formula, source, thermal conductivity [W/(m K)]
"NbB2 (ceramic, pressed and sintered, density 6.0 g/cm3, 298 K)", measured, 17
"SiO2 (amorphous, 1200 K)", measured, 2.17